Values from experiment

Experiment gives NaCl (Fm-3m, halite) a longitudinal speed of sound of 4.6 km/s.